Values from experiment

Researchers measured CaCO3 (aragonite, along c) and found that its static permittivity is 6.011.

Researchers measured NiO (film, thermally oxidised thin film) and found that its static permittivity is 14.

When Ba3ZnTa2O9 (ceramic, perovskite, microwave frequency, about 12 GHz) is measured, the static permittivity is 30.

Researchers measured LaAlO3 (ceramic, perovskite, microwave, approximate) and found that its static permittivity is 20.